Reported measurements

## (CO2)7.42(H2O)46 (Pm-3n, structure I clathrate hydrate, from lattice parameter and cage occupancy, 173 K)
Experimental results
density: 1.14 g/cm³

## Al2O3 (R-3c, sapphire, theoretical full density)
Experimental results
density: 3.99 g/cm³

## Zn5(CO3)2(OH)6 (hydrozincite)
Experimental results
density: 4 g/cm³

## LiAlO2
Experimental results
density: 2.554 g/cm³